[lab-measured] GaP0.75As0.25 (2.1e+18 carriers per cm³, Te doped, 300 K): electron mobility = 90 cm²/(V s)